Task: give the experimental result for BiTeI (E parallel to c, possibly direct transition).
Answer: optical gap 0.46 eV

Q: What optical gap has been measured for Ta2O5?
A: 3.81 eV.

Q: What optical gap has been measured for C (amorphous, film, ta-C, 80-88% sp3, hydrogen-free)?
A: 2.5 eV.

Q: What optical gap has been measured for Zr0.9Y0.1O1.95 (film, direct allowed transition fit; aerosol-assisted CVD film, Tauc plot)?
A: 5.99 eV.

Task: give the experimental result for Al2Te3 (P63mc, wurtzite, 300 K).
Answer: optical gap 2.2 eV

Task: give the experimental result for ZnO (direct transitions, melt-grown Bridgman crystal annealed in air, may be lowered by excitonic absorption, optical absorption, 298 K).
Answer: optical gap 3.18 eV

Task: give the experimental result for ZnO (film, wurtzite, direct, film on glass deposited at 450 °C, optical transmittance fit).
Answer: optical gap 3.26 eV

Q: What optical gap has been measured for LiNbO3 (amorphous, film, direct transitions, as-grown, RF sputtered in pure Ar, highest Li/Nb ratio)?
A: 4.2 eV.